When NiFe2O4 (spinel) is measured, the saturation magnetisation is 0.336 T. Researchers measured Yb2Co17 (P63/mmc, Th2Ni17 type, 4.2 K) and found that its saturation magnetisation is 0.99 T. Researchers measured Lu3Fe5O12 (Ia-3d, garnet, 298 K) and found that its saturation magnetisation is 0.176 T. When Fe0.933Si0.067 (polycrystal) is measured, the saturation magnetisation is 1.97 T. Researchers measured BaSc0.3Fe11.7O19 (film, magnetoplumbite, grown at 100 mTorr O2) and found that its saturation magnetisation is 0.35 T. When Fe0.717Al0.283 (saturation induction) is measured, the saturation magnetisation is 0.8 T. When Y2.01Ca0.9Sm0.09Fe4.1Ge0.9O12 (film, garnet, LPE film on Gd3Ga5O12, nominal rare-earth content from melt) is measured, the saturation magnetisation is 0.0183 T. When Fe69Co18B13 (amorphous) is measured, the saturation magnetisation is 1.9 T. When Ba3Co2Fe24O41 (298 K) is measured, the saturation magnetisation is 0.339 T. Researchers measured Cu2MnAl (low temperature, T to 0 K) and found that its saturation magnetisation is 0.912 T. Researchers measured Co0.7Zn0.3Fe2O4 (polycrystal, 393 K) and found that its saturation magnetisation is 0.338 T. When Co82Mo10Zr8 (amorphous) is measured, the saturation magnetisation is 0.85 T. When Fe3O4 (bulk value) is measured, the saturation magnetisation is 0.603 T. When Y3Ga1.1In0.48Fe3.42O12 (garnet, 293 K) is measured, the saturation magnetisation is 0.042 T. When Fe (polycrystal, magnetic iron sheet, saturation induction) is measured, the saturation magnetisation is 2.15 T. Researchers measured Eu2Er1Ga0.7Fe4.3O12 (Ia-3d, garnet, flux-grown) and found that its saturation magnetisation is 0.0196 T. When Y3Fe5O12 (film, garnet, single-crystal film) is measured, the saturation magnetisation is 0.176 T. When Y2.58Bi0.42Fe3.73Ga1.27O12 (film, garnet) is measured, the saturation magnetisation is 0.0304 T. When Co61.6Fe4.2Ni2.2Si12B20 (amorphous, melt-quenched ribbon, water quenched, 298 K) is measured, the saturation magnetisation is 0.54 T. When CrI3 (R-3, BiI3 type) is measured, the saturation magnetisation is 0.269 T. Researchers measured Fe and found that its saturation magnetisation is 2.21 T. When BaFe12O19 (hexagonal) is measured, the saturation magnetisation is 0.478 T. Researchers measured Gd (P63/mmc, hcp, 0 K) and found that its saturation magnetisation is 2.589 T. When CoFe2O4 (0 K) is measured, the saturation magnetisation is 0.6 T. When Fe3O4 (Fd-3m, film, inverse spinel) is measured, the saturation magnetisation is 0.503 T. When Fe0.65Co0.35 (cubic, 298 K) is measured, the saturation magnetisation is 2.45 T. When Ni is measured, the saturation magnetisation is 0.63 T. Researchers measured Sm2Fe17N2 (R-3m, Th2Zn17 type) and found that its saturation magnetisation is 1.47 T. When Fe (approximate maximum magnetization) is measured, the saturation magnetisation is 2.161 T. When Fe (commercially pure (Armco or Norway) iron, approximate average) is measured, the saturation magnetisation is 2.16 T. Researchers measured Ni0.716Cu0.284 (298 K) and found that its saturation magnetisation is 0.15 T. When Co (hexagonal, 293 K) is measured, the saturation magnetisation is 1.76 T.